Table 6. Band gap of some solids
Material	Eg (eV)
Ag3SbS3	1.8
GdMo6S8	0